By experiment, one obtains for LiNbO3 (congruent composition, 48.8 mol% Li2O) a melting point of 1280 °C.
Measurements on B2O3 yield a melting point of 450 °C.
By experiment, one obtains for NdTe (Fm-3m, NaCl type) a melting point of 2040 °C.
Measurements on K2BaCl4 yield a melting point of 661 °C.
By experiment, one obtains for Zr4Si (incongruent (peritectic)) a melting point of 1630 °C.
Measurements on Mn3P2 yield a melting point of 1100 °C.
By experiment, one obtains for HgTaCl6 (incongruent) a melting point of 270 °C.
Measurements on Ca3Li0.275Nb1.775Ga2.95O12 (garnet, congruent, in air) yield a melting point of 1450 °C.
By experiment, one obtains for Mn3Ce2(NO3)12(H2O)24 (R-3, incongruent, transition to lower hydrate) a melting point of 84 °C.
By experiment, one obtains for WF6 a melting point of 2 °C.
Measurements on Sc2S3 (orthorhombic) yield a melting point of 1780 °C.
By experiment, one obtains for V0.287Ti0.713 (minimum melting point of the solid solution series) a melting point of 1620 °C.
Measurements on HF (solid) yield a melting point of -84 °C.
Measurements on BeF2 yield a melting point of 540 °C.
Measurements on IF5 yield a melting point of 9.6 °C.
Measurements on Ag2HgSnS4 (orthorhombic) yield a melting point of 660 °C.
Measurements on HBr (solid) yield a melting point of -87 °C.
Measurements on MnO yield a melting point of 1780 °C.
Measurements on Re yield a melting point of 3150 °C.
By experiment, one obtains for GaSb4Te6S (incongruent) a melting point of 563 °C.
Measurements on MgO (Fm-3m, periclase) yield a melting point of 2830 °C.
By experiment, one obtains for ThO2 (Fm-3m, fluorite) a melting point of 3300 °C.
Measurements on Ge4As2Te7 (trigonal, incongruent) yield a melting point of 493 °C.
Measurements on CaSiO3 yield a melting point of 1560 °C.